Cs2LiLaBr6 (Ce-doped) by measurement -> density 4.2 g/cm³
AgGaS2 (I-42d, chalcopyrite) by measurement -> density 4.58 g/cm³
Cu8GeS6 (α, orthorhombic, from X-ray cell) by measurement -> density 5.358 g/cm³
TiO2 (tetragonal) by measurement -> density 4.24 g/cm³
CdSm2S4 (I-43d, Th3P4 type, same value calculated and directly measured) by measurement -> density 5.63 g/cm³
Ce (β, 298 K) by measurement -> density 6.66 g/cm³
Na4Al3Si3O12Cl (sodalite, natural mineral, specific gravity) by measurement -> density 2.2 g/cm³
WSi2 (P6222, CrSi2 type (C40)) by measurement -> density 10.12 g/cm³